{"formula": "SnO2 (cassiterite, for Sn, 298 K)", "source": "experimental", "quadrupole splitting [mm/s]": 0.4}
{"formula": "FeNiAlO4 (spinel, for Fe, 534 K)", "source": "experimental", "quadrupole splitting [mm/s]": 0.53}